formula, source, unit cell
"Ag2Tl2SnTe4 (polycrystal, tetragonal)", measured, "a = 8.539 Å, c = 7.391 Å"
"UAl2 (Fd-3m, MgCu2 type)", measured, a = 7.78 Å
"BiLiYb (P63mc, powder, LiSnY type)", measured, "a = 9.595 Å, c = 7.635 Å"
"Li3GaN2 (Ia-3, fluorite-derived)", measured, a = 9.592 Å
"Ti2SnC (P63/mmc, H phase (Cr2AlC type))", measured, c = 13.67 Å
Pu(SO4)2(H2O)4 (α), measured, "a = 26.527 Å, b = 11.995 Å, c = 5.687 Å"
V10O24(H2O)12 (bariandite), measured, "a = 11.7 Å, b = 3.63 Å, c = 29.06 Å"
"Cs (Im-3m, bcc)", measured, a = 6.076 Å
"Li4SiO4 (ceramic, biphasic sample with nominal 10 mol% Li2TiO3)", measured, "a = 11.547 Å, b = 6.105 Å, c = 16.737 Å"
"Nb74Ni6Ti9Zr5Co6 (Im-3m, bcc, phase within as-cast two-phase alloy)", measured, a = 3.306 Å
"EuFCl (P4/nmm, PbFCl type)", measured, a = 4.118 Å
SbVO4 (P42/mnm), measured, "a = 4.598 Å, c = 3.078 Å"